Measured properties

formula, source, superconducting temperature [K]
Nb, measured, 9.4
"Li0.30WO3 (P63/mcm, hexagonal tungsten bronze, onset)", measured, 2.2
YBa2Cu3O7 (oxygen content 7-delta), measured, 87
Nb3Ge, measured, 23